## SbI3 (R-3)
Experimental results
density: 4.85 g/cm³

## Er (293 K)
Experimental results
density: 9.1 g/cm³

## KNbO3
Experimental results
density: 4.617 g/cm³

## BiFe2(SiO4)2(OH) (bismutoferrite)
Experimental results
density: 4.47 g/cm³